- Li2GeO3 (orthorhombic): unit cell (measured) a = 9.625 Å, c = 4.815 Å
- Mn2Y8(SiO4)6O2 (P63/m, apatite): unit cell (measured) a = 9.32 Å, c = 6.69 Å
- TbNiSn: unit cell (measured) a = 7.146 Å, b = 4.445 Å, c = 7.663 Å
- Bi2Sr2CuO6 (Bi2201, tetragonal subcell): unit cell (measured) a = 3.81 Å
- (NH4)2SiF6 (cubic): unit cell (measured) a = 8.397 Å
- BPO4 (I-4, high-cristobalite type): unit cell (measured) c = 6.633 Å
- In2O3 (film, undoped, sprayed film): unit cell (measured) a = 10.128 Å
- ZnCr2S4 (Fd-3m, spinel): unit cell (measured) a = 9.983 Å
- (UO2)(MoO4): unit cell (measured) a = 7.195 Å, b = 5.484 Å, c = 13.58 Å
- Au0.25Hg0.75Mn (AuCd type, orthorhombic, 88 K): unit cell (measured) a = 4.71 Å, b = 3.08 Å, c = 4.81 Å
- MnSO4(H2O)3.5: unit cell (measured) a = 11.084 Å, b = 12.618 Å, c = 9.079 Å
- Ni3C (R-3c, rhombohedral, hexagonal axes): unit cell (measured) a = 4.553 Å, c = 12.92 Å
- ThC2 (Fm-3m, γ, cubic, 1773 K): unit cell (measured) a = 5.808 Å
- TiN (cubic): unit cell (measured) a = 4.241 Å
- TlPbAs3S6 (edenharterite): unit cell (measured) a = 15.476 Å
- Ag3Pb10Sb8As11S40 (barikaite): unit cell (measured) c = 24.905 Å
- Cs3Ti2Cl9 (powder): unit cell (measured) a = 7.32 Å, c = 17.97 Å
- ZnMn2O4 (tetragonally distorted spinel): unit cell (measured) c = 9.228 Å
- NaMg(SO4)F(H2O)2 (uklonskovite): unit cell (measured) a = 7.202 Å, b = 7.214 Å, c = 5.734 Å
- Ce2S3 (I-43d, γ, Th3P4-defect structure): unit cell (measured) a = 8.631 Å
- PbO2 (α (columbite)): unit cell (measured) a = 4.977 Å, b = 5.948 Å, c = 5.444 Å
- LuFeO3 (orthorhombic perovskite (GdFeO3 type)): unit cell (measured) a = 5.547 Å, b = 7.565 Å, c = 5.213 Å
- Th4(PO4)4P2O7 (powder, α, orthorhombic, 573 K): unit cell (measured) a = 21.206 Å, b = 6.657 Å, c = 7.057 Å
- CeB4 (P4/mbm): unit cell (measured) a = 7.202 Å, c = 4.093 Å
- Mn (β, complex cubic, 298 K): unit cell (measured) a = 6.314 Å
- KIO2F2: unit cell (measured) b = 5.97 Å
- NaPrSe2 (R-3m, α-NaFeO2 type, hexagonal axes): unit cell (measured) a = 4.268 Å, c = 20.78 Å
- Tl4SnTe3 (tetragonal): unit cell (measured) a = 8.836 Å
- TiTe (P63/mmc, NiAs type, 298 K): unit cell (measured) a = 3.834 Å, c = 6.39 Å
- GaAs (gallium-rich, undoped, not facet-grown, 298 K): unit cell (measured) a = 5.654 Å
- NaNO2 (498 K): unit cell (measured) a = 3.695 Å, b = 5.701 Å, c = 5.298 Å
- CaTiO3 (perovskite, pseudocubic cell, true symmetry lower): unit cell (measured) a = 3.8 Å